formula	refractive index (lab-measured)
K2LiAlF6 (at 589 nm, along c)	1.39